When LiAlSiO4 (β-eucryptite, hexagonal) is measured, the melting point is 1390 °C. Researchers measured CaAl2O4 (P21/c, monoclinic, beta-tridymite type) and found that its melting point is 1610 °C.